| compound | thermal conductivity [W/(cm K)], experimental |
|---|---|
| NiTi (martensite, typical value for wire) | 0.14 |
| Au (practically constant over the range, 100 to 1000 K) | 2.9 |
| C (Fd-3m, diamond, natural isotopic composition, HPHT, 298 K) | 22 |
| Ce (fcc, 300 K) | 0.11 |
| Rh (Fm-3m, fcc, 273 to 373 K) | 1.6 |
| Y3Al5O12 (Nd-doped, 4.2e19 cm-3, 82 K) | 0.84 |
| Pb (purity at least 99.9%, 100 K) | 0.4 |
| BeAl2O4 (chrysoberyl (alexandrite), Cr-doped laser crystal) | 0.23 |